Laboratory data

Researchers measured SrSO4 (celestite, at 400 MHz; macro axis, along b) and found that its static permittivity is 18.5.
Researchers measured Pb3MgNb2O9 (at 1 kHz) and found that its static permittivity is 5500.
Researchers measured SnTe (Fm-3m, rocksalt, 300 K) and found that its static permittivity is 380.
Researchers measured LiTaO3 (unclamped, along c) and found that its static permittivity is 44.